| formula | zone-centre LO phonon [THz], experimental |
|---|---|
| MgO (Fm-3m, film, rock salt, 300 K) | 22 |